Experimental results

[measured] RhAs2 (CoSb2 type): unit cell = a = 6.059 Å
[measured] Cu0.5Ni1.25Sn1.25S4 (cubic): unit cell = a = 10.31 Å
[measured] Pr3Si2: unit cell = a = 7.75 Å, c = 4.38 Å
[measured] Na6Sn3P4S16 (trigonal): unit cell = a = 19.304 Å, c = 6.181 Å
[measured] CaB6 (Pm-3m, CaB6 type (D21)): unit cell = a = 4.15 Å
[measured] NaSmSe2 (R-3m, NaFeO2 type): unit cell = a = 4.202 Å, c = 20.8 Å
[measured] NaBSi2O5(OH)2 (searlesite): unit cell = c = 4.905 Å
[measured] Mn (Im-3m, δ, bcc, 1407 K): unit cell = a = 3.08 Å
[measured] CaZnF4 (I41/a, scheelite type): unit cell = a = 5.323 Å, c = 11.012 Å
[measured] Cu3SnS4 (kuramite, tetragonal): unit cell = a = 5.445 Å, c = 10.75 Å
[measured] Dy (hex): unit cell = a = 3.59 Å
[measured] Ce1.25Bi3.78S8: unit cell = a = 16.55 Å, b = 4.053 Å, c = 21.52 Å
[measured] InNd3N (Pm-3m, cubic antiperovskite): unit cell = a = 4.949 Å
[measured] Ni3S2 (β, face-centred cubic, nonstoichiometric Ni3±xS2 high-temperature phase, 913 K): unit cell = a = 5.216 Å
[measured] Bi2Sr2Ca0.9Y0.1Cu2O8.23 (orthorhombic): unit cell = a = 5.408 Å, b = 5.416 Å, c = 30.807 Å
[measured] Al3Ta (I4/mmm, D022): unit cell = a = 3.842 Å, c = 8.553 Å
[measured] Li6PS5Br (F-43m, powder, argyrodite): unit cell = a = 9.983 Å
[measured] Sr(Ca0.5Os0.5)O3 ((NH4)3FeF6 type): unit cell = a = 8.21 Å
[measured] Ca4ZrGe3O12 (Ia-3d, garnet): unit cell = a = 12.716 Å
[measured] Na2In2SiS6 (monoclinic): unit cell = c = 12.126 Å
[measured] Ca5Ag3 (D8 type, tetragonal): unit cell = a = 8.039 Å, c = 15.011 Å
[measured] InFeMnO4 (R-3m, (1,1)-type): unit cell = c = 26.4 Å
[measured] CuO (monoclinic): unit cell = a = 4.685 Å, b = 3.426 Å, c = 5.13 Å
[measured] Mn3Sb2 (NiAs type): unit cell = a = 4.138 Å, c = 5.752 Å